Experimental results

MgAlBO4 (at 589 nm, sinhalite, greatest principal value) by measurement -> refractive index 1.708
Ca2.627Mn2.778Fe0.519Al0.086Si5.973O18 (at 589 nm, bustamite, middle principal value) by measurement -> refractive index 1.693